{"formula": "CaF2 (Fm-3m, fluorite)", "source": "lab-measured", "melting point [K]": 1668}
{"formula": "SiH4 (triple point)", "source": "lab-measured", "melting point [K]": 88.5}
{"formula": "NH4NO3 (I)", "source": "lab-measured", "melting point [K]": 442.8}
{"formula": "AgGaSe2", "source": "lab-measured", "melting point [K]": 1124}
{"formula": "ZrC", "source": "lab-measured", "melting point [K]": 3811}
{"formula": "Ar (fcc)", "source": "lab-measured", "melting point [K]": 83.8}
{"formula": "UN", "source": "lab-measured", "melting point [K]": 3160}
{"formula": "B4C (trigonal)", "source": "lab-measured", "melting point [K]": 2740}
{"formula": "(ZrO2)0.92(Y2O3)0.08 (cubic)", "source": "lab-measured", "melting point [K]": 2853}
{"formula": "Ni2Al3 (incongruent, peritectic)", "source": "lab-measured", "melting point [K]": 1406}
{"formula": "HoB6 (incongruent)", "source": "lab-measured", "melting point [K]": 2453}
{"formula": "Mn2SiO4 (orthorhombic, incongruent)", "source": "lab-measured", "melting point [K]": 1615}
{"formula": "U (Im-3m, γ)", "source": "lab-measured", "melting point [K]": 1405}
{"formula": "SnBr4 (I)", "source": "lab-measured", "melting point [K]": 302.5}
{"formula": "PbSO4 (I)", "source": "lab-measured", "melting point [K]": 1360}
{"formula": "Li", "source": "lab-measured", "melting point [K]": 452.15}
{"formula": "GeCl4", "source": "lab-measured", "melting point [K]": 223}
{"formula": "O3 (solid, triple point)", "source": "lab-measured", "melting point [K]": 79.6}
{"formula": "SmAlO3 (perovskite)", "source": "lab-measured", "melting point [K]": 2373}
{"formula": "CuInSe2 (I-42d, tetragonal)", "source": "lab-measured", "melting point [K]": 1260}
{"formula": "NaNO3", "source": "lab-measured", "melting point [K]": 582.53}
{"formula": "InP (F-43m, zincblende)", "source": "lab-measured", "melting point [K]": 1327}
{"formula": "Pu2C3 (bcc, incongruent, peritectic to liquid + PuC2)", "source": "lab-measured", "melting point [K]": 2323}
{"formula": "Rb (Im-3m, bcc)", "source": "lab-measured", "melting point [K]": 311.7}